Values from experiment

Task: give the experimental result for Cr (long-wavelength modulated, about 25 unit cells).
Answer: magnetic order antiferromagnetic

Task: give the experimental result for KNiF3 (cubic perovskite).
Answer: magnetic order antiferromagnetic